Values from experiment

Task: give the experimental result for FeTiO3 (with weak parasitic ferromagnetism from spin canting).
Answer: magnetic order antiferromagnetic

Task: give the experimental result for ErRh4B4 (film, re-entrant, below superconducting state).
Answer: magnetic order ferromagnetic

Q: What magnetic order has been measured for SmRu4P12 (filled skutterudite)?
A: antiferromagnetic.

Q: What magnetic order has been measured for ZrZn2 (polycrystal, annealed, crystalline)?
A: ferromagnetic.